Measured properties

As measured, CdSe is found to have a temperature slope of the gap of -0.46 meV/K.

As measured, Se (amorphous, red amorphous, 300 K) is found to have a temperature slope of the gap of -0.7 meV/K.

As measured, SiC (6H, optical absorption, 300 to 700 K) is found to have a temperature slope of the gap of -0.33 meV/K.

As measured, GaP (optical absorption edge, 80 to 300 K) is found to have a temperature slope of the gap of -0.55 meV/K.

InSb was studied experimentally, and its temperature slope of the gap equals -0.3 meV/K.

As measured, Al2Se3 (α) is found to have a temperature slope of the gap of -1.12 meV/K.

As measured, As2Te3 (amorphous, optical gap, not valid towards 0 K) is found to have a temperature slope of the gap of -0.5 meV/K.

As measured, SbSI (Pna21, ferroelectric, direct gap, below the Curie temperature, thermoabsorption) is found to have a temperature slope of the gap of -2.51 meV/K.

As measured, Ge (undoped, 300 K) is found to have a temperature slope of the gap of -0.37 meV/K.

GaSb (F-43m, zincblende) was studied experimentally, and its temperature slope of the gap equals -0.4 meV/K.

As measured, AlAs (approximate value) is found to have a temperature slope of the gap of -0.4 meV/K.